composition & method & thermal conductivity [W/(m K)] \\
\hline
SnSe (polycrystal, 3.9e+19 carriers per cm³, n-type, 2% Sb-doped, sintered nanostructured, 823 K) & experiment & 0.22 \\
CaF2 (273 K) & experiment & 11 \\
Cu0.71Zn0.29 (70Cu-30Zn brass by weight, 373 K) & experiment & 104 \\
Al2O3 (ceramic, α, sintered, 77 K) & experiment & 150 \\
Si3N4 (ceramic, hot-pressed 1700 °C, 3 wt% MgO additive, 298 K) & experiment & 40 \\
Sr (600 K) & experiment & 28 \\
Hg (polycrystal, solid, 200 K) & experiment & 29 \\
Bi (rhombohedral, 293 K) & experiment & 8 \\
GdCa4O(BO3)3 (along X (dielectric axis), 297 K) & experiment & 2.5 \\
Pr (polycrystal, 1000 K) & experiment & 22 \\
TbB6 (ceramic, total, hot-pressed sample, 298 K) & experiment & 20 \\
Sn (polycrystal, 99.8% minimum purity, 293 K) & experiment & 64 \\